Laboratory data

Experiment gives Gd9.33(SiO4)6O2 (ceramic, oxyapatite, 1273 K) a thermal conductivity of 1.1 W/(m K). Experiment gives Cu (typical value) a thermal conductivity of 393 W/(m K). Experiment gives Cu2GeS3 (high-temperature modification, sample with excess S) a thermal conductivity of 1.2 W/(m K). Experiments find that KCl (85 K) has a thermal conductivity of 33.5 W/(m K).